Reported measurements

Experiment gives Rb2Cd(SO4)2(H2O)6 (at 589 nm, greatest principal value, 298 K) a refractive index of 1.4948.